Reported measurements

When NdBa2Cu3O6.12 (P4/mmm, tetragonal, 10 K) is measured, the unit cell is a = 3.89 Å, c = 11.83 Å. When Fe2O3 (maghemite (γ), tetragonal) is measured, the unit cell is a = 8.35 Å, c = 25.01 Å. Researchers measured Be2B (Fm-3m, CaF2 type) and found that its unit cell is a = 4.67 Å. When AmB9O13(OH)4(H2O) is measured, the unit cell is a = 7.7 Å, b = 16.69 Å, c = 9.87 Å.